ZrS₂'s bandgap is about 1.68 eV. ZrO₂ is an insulator whose bandgap is about 5.8 eV. Zr₃Pb has a bandgap of 0 eV. It is a metal. The accepted value for the bandgap of Zr₃N₄ (I-43d) is about 1.6 eV.